With a band gap of around 3.6 eV, BiOF is a wide-gap material.

For LaZnPO, E_g = 1.5 eV.